Measured properties

Si (n-type Si, polycrystalline metal, with Cr) | lab-measured | Schottky barrier for electrons 0.62 eV
GaAs ((110) face, in situ cleaved, n-type, with Al) | lab-measured | Schottky barrier for electrons 0.74 eV
Al0.27Ga0.73N (film, Ni/Mo/Au contact annealed at 500 C, on AlGaN/GaN heterostructure, with Ni, 298 to 398 K) | lab-measured | Schottky barrier for electrons 0.75 eV
SiO2 (amorphous, film, metal-SiO2-Si(100) tunnel diodes, oxide 2-4 nm, mean value, with Au) | lab-measured | Schottky barrier for electrons 4.2 eV
SrTiO3 ((001) face, Nb-doped n-type substrate, ferromagnetic SrRuO3 film, with SrRuO3, 120 K) | lab-measured | Schottky barrier for electrons 1.14 eV
Si (n-type, with Pd2Si, 300 K) | lab-measured | Schottky barrier for electrons 0.74 eV
Si ((111) face, epitaxial tetragonal alpha-FeSi2, ideality factor 1.3, with FeSi2) | lab-measured | Schottky barrier for electrons 0.84 eV
Ga2O3 (C2/m, film, β, n-type HVPE epilayer, before irradiation, ideality factor 1.13-1.21, with Ni, 300 K) | lab-measured | Schottky barrier for electrons 1.09 eV
Si (lightly doped n-type, with Al) | lab-measured | Schottky barrier for electrons 0.7 eV
Ge (n-type; average where reported values spread, with W, 300 K) | lab-measured | Schottky barrier for electrons 0.48 eV
SiC (P63mc, (0001) face, 4H, n-type, unannealed contact, with Ti) | lab-measured | Schottky barrier for electrons 1.27 eV
Ge (n-type; average where reported values spread, with Fe, 300 K) | lab-measured | Schottky barrier for electrons 0.42 eV